Measurements on PbTe (from single-crystal elastic constants, 150 K) yield a bulk modulus of 43.4 GPa.